Reported measurements

CaCO3 ((1010) face, 298 K) | experimental | surface energy 0.23 J/m²
LiF (fracture surface energy of cleavage plane, in liquid nitrogen, 77 K) | experimental | surface energy 0.4 J/m²
CaF2 (Fm-3m, (111) face, fluorite, cracked and tested in liquid nitrogen) | experimental | surface energy 0.45 J/m²
LiF (in liquid nitrogen, 77 K) | experimental | surface energy 0.4 J/m²